K (2s, for K) was studied experimentally, and its core-level binding energy equals 378.6 eV.

As measured, B (B 1s, for B) is found to have a core-level binding energy of 189.4 eV.

Cd (4p3/2, for Cd) was studied experimentally, and its core-level binding energy equals 63.9 eV.

As measured, SiO2 (amorphous, film, main Si oxide component, approximate, oxide on Si wafer, for Si, 298 K) is found to have a core-level binding energy of 103.4 eV.

As measured, Sr (M5, for Sr) is found to have a core-level binding energy of 133 eV.

C (film, graphite, C 1s, graphitic film on 3C-SiC/Si(111), for C) was studied experimentally, and its core-level binding energy equals 284.7 eV.

KBr (3p, for K) was studied experimentally, and its core-level binding energy equals 17.8 eV.

As measured, BaMn0.7Cu0.3O3 (O 1s, lattice oxygen component, nominal composition, for O) is found to have a core-level binding energy of 528.9 eV.

As measured, LaTiO3 (perovskite, O 1s, spent catalyst after H2 reduction and CO hydrogenation, for O) is found to have a core-level binding energy of 529.6 eV.

CaCO3 (2p3/2, for Ca) was studied experimentally, and its core-level binding energy equals 346.5 eV.

TiO2 (film, 1s, oxide layer on H3PO4+H2O2-treated Ti, for O) was studied experimentally, and its core-level binding energy equals 530.1 eV.

MnO (1s, for O) was studied experimentally, and its core-level binding energy equals 531 eV.

Ag (3s, for Ag) was studied experimentally, and its core-level binding energy equals 719.4 eV.

As measured, Cd (4s, for Cd) is found to have a core-level binding energy of 109.8 eV.

Lu (4d5/2, for Lu) was studied experimentally, and its core-level binding energy equals 195 eV.

CaCrO4 (2p3/2, for Ca) was studied experimentally, and its core-level binding energy equals 347.3 eV.

Si (Si 2p3/2, silicon wafer, for Si) was studied experimentally, and its core-level binding energy equals 99.6 eV.

As measured, SiN1.35 (amorphous, film, N 1s peak maximum, hydrogenated film, referenced to Ar 2p3/2 set at 242 eV, for N) is found to have a core-level binding energy of 398 eV.

As measured, Co(NH3)6Cl3 (1s, for N) is found to have a core-level binding energy of 399.7 eV.

La2O3 (film, 1s, approximate peak position, buried under La hydroxide layer, for O) was studied experimentally, and its core-level binding energy equals 529 eV.

Mn (3s, for Mn) was studied experimentally, and its core-level binding energy equals 82.3 eV.

As measured, Zn (Zn 2p3/2, for Zn) is found to have a core-level binding energy of 1021.6 eV.

As measured, Ge (3p3/2, for Ge) is found to have a core-level binding energy of 120.8 eV.

CuIn(Se0.5S0.5)2 (film, 2p3/2, for Cu) was studied experimentally, and its core-level binding energy equals 932.4 eV.